Laboratory data

CaSi2 (R-3m, C12, 298 K) | experimental | formation enthalpy -151 kJ/mol
YbF3 | experimental | formation enthalpy -1655 kJ/mol
MgAl2O4 (Fd-3m, spinel, about 15% inversion, 298.15 K) | experimental | formation enthalpy -2299.1 kJ/mol
Ga(OH)3 (cubic) | experimental | formation enthalpy -965 kJ/mol
NaF (cubic, 298 K) | experimental | formation enthalpy -577 kJ/mol
NaO2 (298 K) | experimental | formation enthalpy -261 kJ/mol
CuCl (298.15 K) | experimental | formation enthalpy -134.73 kJ/mol
Sb2O4 (298 K) | experimental | formation enthalpy -895 kJ/mol
Mn3O4 | experimental | formation enthalpy -1382 kJ/mol
In2Te3 (cubic, 298 K) | experimental | formation enthalpy -191.6 kJ/mol
CuFeO2 (α, 298 K) | experimental | formation enthalpy -513 kJ/mol
ZnCl2 (tetragonal, 298 K) | experimental | formation enthalpy -415.1 kJ/mol
CdCl2 (hexagonal, 298 K) | experimental | formation enthalpy -391 kJ/mol
NaHg (298 K) | experimental | formation enthalpy -43 kJ/mol
MgCl2 (chloromagnesite, 298 K) | experimental | formation enthalpy -641.6 kJ/mol
Ba(CN)2(H2O)2 (298.15 K) | experimental | formation enthalpy -799.7 kJ/mol